Laboratory data

| composition | unit cell, experimental |
|---|---|
| MgO (cubic) | a = 4.211 Å |